{"formula": "HoMn0.8Cr0.2O3 (orthorhombic GdFeO3 type, high-pressure synthesised phase)", "source": "experimental", "unit cell": "a = 5.26 Å, b = 5.78 Å, c = 7.42 Å"}
{"formula": "MnVO3 (MnVO3 II, orthorhombic distorted perovskite)", "source": "experimental", "unit cell": "a = 5.106 Å, b = 5.265 Å, c = 7.387 Å"}
{"formula": "RuSb2 (loellingite, 298 K)", "source": "experimental", "unit cell": "b = 6.674 Å"}
{"formula": "Cu0.5Co1.25Sn1.25S4 (cubic)", "source": "experimental", "unit cell": "a = 10.21 Å"}
{"formula": "CaCu2.3Mn4.7O12 (Im-3, powder, perovskite-related, cubic Im3, nominally CaCu3Mn4O12, composition from neutron refinement)", "source": "experimental", "unit cell": "a = 7.241 Å"}
{"formula": "Ba0.98Sr0.02TiO3 (ceramic, tetragonal)", "source": "experimental", "unit cell": "a = 3.989 Å, c = 4.015 Å"}
{"formula": "Fe2Zr (face-centered cubic)", "source": "experimental", "unit cell": "a = 7.04 Å"}
{"formula": "Sc0.75Fe1.25O3 (Ia-3, ceramic, Mn2O3 type (D5_3))", "source": "experimental", "unit cell": "a = 9.573 Å"}
{"formula": "ErBO3 (vaterite type, orthorhombic cell, possibly hexagonal)", "source": "experimental", "unit cell": "a = 3.761 Å, b = 6.514 Å, c = 8.79 Å"}
{"formula": "C3N4 (film, β)", "source": "experimental", "unit cell": "a = 6.35 Å, c = 2.48 Å"}
{"formula": "NiMgSb (C1)", "source": "experimental", "unit cell": "a = 6.04 Å"}
{"formula": "Pb2Cl2CO3 (phosgenite)", "source": "experimental", "unit cell": "a = 8.15 Å, c = 8.85 Å"}